Experimental results

compound, source, density [g/cm³]
Al3Ni5 (Cmmm), experimental, 6.7
"As (gray, given as specific gravity)", experimental, 5.7
CeBr3, experimental, 5.1
"Ti3GeC2 (polycrystal, theoretical density from lattice parameters)", experimental, 5.5
"BiCuSeO (P4/nmm, theoretical density from unit cell, 298 K)", experimental, 8.9
"Al23O27N5 (ceramic, γ-AlON, cubic spinel)", experimental, 3.7
CuU2F10(H2O)8 (orthorhombic), experimental, 4.5
RaCl2 (monoclinic), experimental, 4.9
"Be (from specific gravity, 293 K)", experimental, 1.9
"MgPdF6 (R-3, LiSbF6 type)", experimental, 4.2
LiFePO4 (theoretical (crystallographic) density), experimental, 3.6
Cu3AsSe4, experimental, 5.6
"BaCdGeS4 (orthorhombic, calculated from lattice parameters)", experimental, 4.1
"AlPO4 (monoclinic, calculated from X-ray cell, 473 K)", experimental, 2.2
"NiSO4(H2O)6 (specific gravity 60/60 F, 289 K)", experimental, 2.1
"ZnS (F-43m, powder, sphalerite, calculated from lattice parameter, 293 K)", experimental, 4.1
"U2V2O11 (monoclinic, experimental density)", experimental, 5.6
"SiC (moissanite, given as relative density)", experimental, 3.2
"Gd3Sc2Ga3O12 (Ia-3d, garnet, Cr and Nd co-doped)", experimental, 6.4
Ce2Mg3(NO3)12(H2O)24 (298 K), experimental, 2.1
Hg2(ReO4)2, experimental, 7.2
AgCrSnSe4 (experimental density), experimental, 6
NH4MgPO4(H2O) (orthorhombic), experimental, 2.2
"Pd0.6Rh0.4Te2 (P-3m1, polycrystal, CdI2 type)", experimental, 8.3
Co3B, experimental, 8.1
(CaSiO3)2(H2O)3 (riversideite), experimental, 2.6
Te (alpha), experimental, 6.2
"AgYTe2 (tetragonal, AgGdTe2 type)", experimental, 6.5
GaSb (773 K), experimental, 5.6
Cu (given as specific gravity), experimental, 9
"Cu2GeS3 (cubic, X-ray density)", experimental, 4.4
"Fe3C (Pnma, cohenite, calculated from X-ray cell)", experimental, 7.7